- K2Ca2Cu(SO4)4(H2O)2 (Fmmm, leightonite): density (measured) 2.95 g/cm³
- HgGa2S4 (I-4, direct experimental density, not x-ray): density (measured) 4.95 g/cm³